In the laboratory, Zn2P2O7 (β, average, bridging O, for P-O) shows a bond length of 1.6 Å. In the laboratory, NaNH4SO4(H2O)2 (P212121, lecontite, phase I, S-O(2), for S-O, 298 K) shows a bond length of 1.5 Å. According to lab measurements, V7O13 (P-1, Magnéli phase, triclinic, V2-V4 sites, in chain, metallic phase, for V-V, 298 K) has a bond length of 2.9 Å. In the laboratory, La2SrCu2O6 (equatorial Cu-O, for Cu-O) shows a bond length of 1.9 Å. According to lab measurements, (NH4)2SeCl6 (Fm-3m, antifluorite structure, corrected for libration, for Se-Cl) has a bond length of 2.4 Å. In the laboratory, Na(UO2)BO3 (Pbcm, orthorhombic, shortest of three B-O distances, for B-O) shows a bond length of 1.3 Å. In the laboratory, TlBr (Fm-3m, NaCl structure, for Tl-Br) shows a bond length of 3.3 Å. In the laboratory, K2MoOF5(H2O) (F cis to oxo ligand, for Mo-F) shows a bond length of 1.9 Å. In the laboratory, Al3Zr (I4/mmm, D023, for Al-Zr) shows a bond length of 2.9 Å. According to lab measurements, Xe (Fm-3m, fcc, for Xe-Xe) has a bond length of 4.4 Å. In the laboratory, K (for K-K) shows a bond length of 4.5 Å. In the laboratory, RbF (for Rb-F) shows a bond length of 2.8 Å.